| composition | reflectance [%], lab-measured |
|---|---|
| FeO(OH) (Pnma, at 600 nm, goethite, maximum) | 14 |
| Fe2Al5 (at 505 nm) | 49 |
| CuInS2 (at 400 nm, roquesite, R1, polished section) | 27.1 |
| Fe2O3 (R-3c, at 600 nm, hematite, mean of natural grains, unpolarised, specular) | 27.2 |
| FeNi2S4 (at 470 nm, violarite) | 38.3 |
| NiTeSe (P-3m1, at 700 nm, kitkaite, R1, lower of the anisotropic pair) | 60.4 |
| Sb2S2O (at 400 nm, kermesite, R2, maximum of bireflectance pair) | 37.5 |
| NiAs2 (Pnnm, at 400 nm, rammelsbergite, R2, polished section) | 52.2 |
| Rh (film, at 220 nm, freshly deposited film, 298 K) | 58.2 |
| Ni9BiTeS8 (P4/mmm, at 470 nm, tellurohauchecornite, R1, lower value of anisotropic polished section) | 41.2 |
| CoAsS (at 546 nm, cobaltite, in air, polished section, R' value of weakly anisotropic mineral) | 50.6 |
| W (at 5000 nm, polished, near-normal incidence) | 95.3 |
| CaMn2O4 (marokite, in air, upper value of bireflectance) | 19.4 |
| CdTe (at 20000 nm, polished surface) | 23 |
| K (film, at 600 nm, 298 K) | 94.3 |
| Au (film, at 500 nm) | 47.7 |
| FeTiO3 (R-3, at 370 nm, ilmenite, mean over natural grains, unpolarised, in air) | 20.6 |
| TlSb4.36As0.64S8 (P21/c, at 400 nm, parapierrotite, R1, lower polarised reflectance) | 31.7 |
| Ag (film, at 220 nm, fresh vacuum-evaporated surface) | 28 |
| Cr (Im-3m, at 1000 nm, bcc) | 63 |
| Al2SiO5 (at 10000 nm, kyanite) | 45 |
| Pb9As4S15 (at 1000 nm, gratonite, mean over grains, unpolarised, in air) | 29.9 |
| Sb2S3 (stibnite, green light, along a) | 38.6 |
| As8S9 (P2/c, at 600 nm, alacranite, R1, lower of two polarisations) | 13.5 |
| Pt (at 1060 nm, listed for 0.9-1.1 um band) | 72.9 |
| AgPbCu2Bi5S10 (C2/m, at 640 nm, cupropavonite, R1, minimum for polarized light) | 41.9 |
| Co (at 650 nm, polished surface, 293 K) | 63 |
| Os (at 1000 nm, electropolished) | 61 |
| Cu2O (Pn-3m, at 546 nm, cuprite) | 26.6 |
| Cr (at 1240 nm) | 63.9 |
| Cu5Te3 (at 640 nm, weissite, R1, lower of the bireflectance pair) | 28.9 |
| NaF (at 20000 nm, polished surface) | 4 |